Reported measurements

Experiments find that AgIO3 (orthorhombic) has a unit cell of a = 7.265 Å, b = 15.17 Å, c = 5.786 Å.